{"formula": "Cu1.96S (metastable tetragonal (tP12))", "source": "experimental", "unit cell": "a = 4 Å, c = 11.29 Å"}
{"formula": "NaBa3Mn4(Si4O10(OH)2)(Si2O7)O2(OH)(H2O) (strakhovite)", "source": "experimental", "unit cell": "a = 23.42 Å, b = 12.27 Å, c = 7.18 Å"}
{"formula": "Tl2Ba2CaCu2O8 (I4/mmm)", "source": "experimental", "unit cell": "a = 3.85 Å, b = 3.85 Å, c = 29.32 Å"}
{"formula": "NaCdIn2(PO4)3 (monoclinic)", "source": "experimental", "unit cell": "c = 6.57 Å"}
{"formula": "SrHg3 (P63/mmc, Ni3Sn type)", "source": "experimental", "unit cell": "a = 6.88 Å, c = 5.1 Å"}
{"formula": "Co1.6Mg0.4SnO4 (Fd-3m, spinel)", "source": "experimental", "unit cell": "a = 8.64 Å"}
{"formula": "V2O5(H2O)3 (navajoite)", "source": "experimental", "unit cell": "a = 17.43 Å, b = 3.65 Å, c = 12.25 Å"}
{"formula": "SrAl2(PO4)2F2 (orthorhombic)", "source": "experimental", "unit cell": "a = 12.03 Å, b = 12.2 Å, c = 4.67 Å"}
{"formula": "TiO (Fm-3m, NaCl type, defective or distorted structure)", "source": "experimental", "unit cell": "a = 4.18 Å"}
{"formula": "CaAl2Si2O8 (anorthite, synthetic An100)", "source": "experimental", "unit cell": "a = 8.18 Å, b = 12.87 Å"}
{"formula": "AuPb2BiTe2S3 (buckhornite, orthorhombic, axis setting with a and c interchanged)", "source": "experimental", "unit cell": "a = 9.37 Å, b = 12.33 Å, c = 4.07 Å"}
{"formula": "PdTe2 (P-3m1, CdI2 type, 847 K)", "source": "experimental", "unit cell": "a = 4.06 Å, c = 5.23 Å"}
{"formula": "YbH2P3O10 (A2 setting)", "source": "experimental", "unit cell": "a = 5.62 Å, b = 6.67 Å, c = 10.01 Å"}
{"formula": "SrSiN2 (monoclinic P21/c)", "source": "experimental", "unit cell": "a = 5.98 Å, b = 7.32 Å, c = 5.5 Å"}
{"formula": "CoMnSb (C1)", "source": "experimental", "unit cell": "a = 5.9 Å"}
{"formula": "FeSe2 (marcasite type)", "source": "experimental", "unit cell": "a = 3.58 Å, b = 4.79 Å"}
{"formula": "Mg3BPO7 (α (orthorhombic))", "source": "experimental", "unit cell": "a = 8.5 Å"}
{"formula": "AgPb3MnSb5S12 (uchucchacuaite, orthorhombic)", "source": "experimental", "unit cell": "c = 4.38 Å"}
{"formula": "(BiO)2MoO4 (koechlinite)", "source": "experimental", "unit cell": "a = 5.49 Å, b = 16.19 Å, c = 5.49 Å"}
{"formula": "(SnSe)1.15VSe2 (film)", "source": "experimental", "unit cell": "c = 12.03 Å"}
{"formula": "Na2UO4 (beta, orthorhombic)", "source": "experimental", "unit cell": "a = 5.97 Å, b = 5.79 Å, c = 11.68 Å"}
{"formula": "CdTe (298 K)", "source": "experimental", "unit cell": "a = 6.48 Å"}
{"formula": "Nd (Im-3m, β (bcc), high-temperature phase, stable above 868 C)", "source": "experimental", "unit cell": "a = 4.13 Å"}
{"formula": "AgBiS2 (Fm-3m, halite, high-temperature form, 298 K)", "source": "experimental", "unit cell": "a = 5.65 Å"}